Experimental results

formula, source, refractive index
"LiNbO3 (at 404.63 nm, grown from congruent melt, Li/Nb = 0.946, in the basal plane, 297.5 K)", experimental, 2.4317
"ZnGeP2 (at 1600 nm, along c)", experimental, 3.2077
GaAs (at 10600 nm), experimental, 3.3
"Ca(NO3)2(H2O)4 (at 589 nm, middle principal value)", experimental, 1.498